CeC2 (298 K) by measurement -> formation enthalpy -97.069 kJ/mol